Measured properties

[measured] Nb3Cl8 (within the Nb3 triangular cluster, for Nb-Nb): bond length = 2.81 Å
[measured] Fe3(PO4)2(H2O)3 (mean over PO4 tetrahedra, for P-O): bond length = 1.544 Å
[measured] AgAuTe4 (sylvanite, Te(1)-Te(2) close approach, for Te-Te): bond length = 2.89 Å
[measured] CsMnF3 (hexagonal, average over Mn-F bonds, for Mn-F): bond length = 2.13 Å